Reported measurements

Ni2B (I4/mcm, CuAl2 type) | experimental | density 7.9 g/cm³
SnSe | experimental | density 6.2 g/cm³